Measured properties

formula & method & bond length [Å] \\
\hline
USiO4 (I41/amd, coffinite, zircon type, shorter 4 of 8 bonds, for U-O) & experiment & 2.323 \\
Al3Ge2NiY3 (P-62m, ordered Fe2P-type variant, for Al-Ge) & experiment & 2.762 \\
CuNH4MoS4 (I-4, powder, tetragonal, for Cu-S) & experiment & 2.31 \\
Pa (bc tetragonal, for Pa-Pa) & experiment & 3.21 \\